Values from experiment

composition & method & core-level binding energy [eV] \\
\hline
Zn (3s, for Zn) & experiment & 140 \\